Reported measurements

CuCdSb (cubic fluorite-like) | experimental | unit cell a = 6.262 Å
Fe(OH)2 (hexagonal) | experimental | unit cell a = 3.246 Å
FeBr2 (P-3m1, C6) | experimental | unit cell a = 3.748 Å
LuAlMnO4 (R-3m, (1,1)-type) | experimental | unit cell a = 3.425 Å, c = 25.02 Å
Tm (hexagonal) | experimental | unit cell a = 3.537 Å, c = 5.558 Å
SiO2 (P63/mmc, high tridymite (hexagonal), high-temperature form) | experimental | unit cell a = 5.04 Å, c = 8.25 Å
Li (Im-3m, bcc) | experimental | unit cell a = 3.48 Å
Ca9Ni(PO4)6F2 (P63/m, apatite) | experimental | unit cell a = 9.364 Å, c = 6.87 Å
Na0.2Ca0.8Al1.8Si2.2O8 (bytownite, natural, I-1 cell) | experimental | unit cell a = 8.178 Å, b = 12.87 Å, c = 14.187 Å
Pd2V (face-centred tetragonal) | experimental | unit cell a = 3.88 Å, c = 3.72 Å
Pt3I8 (P41212) | experimental | unit cell a = 11.664 Å, c = 10.682 Å
BaZrO3 (Pm-3m, cubic perovskite) | experimental | unit cell a = 4.19 Å
PdF2 (P42/mnm, rutile) | experimental | unit cell a = 4.93 Å, c = 3.37 Å
AgZn (Pm-3m, β', CsCl type, 298 K) | experimental | unit cell a = 3.16 Å
Cd0.5Fe1.5SnS4 (Fd-3m, spinel) | experimental | unit cell a = 10.48 Å
ZnS (cubic cell) | experimental | unit cell a = 5.409 Å
HCN (I4mm, tetragonal, 193 K) | experimental | unit cell c = 4.34 Å
GeAs2 (orthorhombic) | experimental | unit cell a = 3.721 Å, b = 10.12 Å, c = 14.739 Å
HgSb4S8 (livingstonite) | experimental | unit cell c = 30.25 Å
ZnIn2S4 (polytype XXIVb) | experimental | unit cell c = 296.16 Å
ZrCr2 (P63/mmc, C14) | experimental | unit cell a = 5.106 Å, c = 8.292 Å
LiFePO4 (olivine) | experimental | unit cell a = 10.33 Å, b = 6.01 Å, c = 4.7 Å
La2Cu2Mg (P4/mbm, Mo2FeB2 type) | experimental | unit cell c = 3.963 Å
Cu2SnS3 (ZnS type) | experimental | unit cell a = 5.436 Å